Values from experiment

MgF2 (at 560 nm, least principal value) | measured | refractive index 1.38
NaCa2Mg5Si7AlO22(OH)2 (at 589 nm, edenite, greatest principal value) | measured | refractive index 1.63
CsV(SO4)2(H2O)12 (cubic alum, yellow light) | measured | refractive index 1.478
CaF2 (far-infrared, low-frequency limit, not optical) | measured | refractive index 2.6
Cu (film, at 1550 nm) | measured | refractive index 0.606
CrN (film, at 193 nm) | measured | refractive index 1.292
SiO2 (at 488 nm, in the basal plane) | measured | refractive index 1.55
CaO (Fm-3m, at 656 nm, lime, rock-salt) | measured | refractive index 1.833